Measured properties

- W (empirical value): electron–phonon coupling constant (measured) 0.29